Values from experiment

- K2SO4 (298 K): standard entropy (lab-measured) 175.6 J/(mol K)
- C (298 K): standard entropy (lab-measured) 5.7 J/(mol K)